{"formula": "SiO2 (at 633 nm, quartz, r11, high frequency (clamped))", "source": "experimental", "Pockels coefficient [pm/V]": 0.29}